Measured properties

formula, source, superconducting temperature [K]
SrBi3 (half of normal resistance lost), measured, 5.5
"HgBa2CuO4F0.24 (Hg-1201, fluorinated, F content from neutron refinement)", measured, 97
TaS2 (2H), measured, 0.49
"Nb3Ge (Pm-3n, A15, approximate value)", measured, 23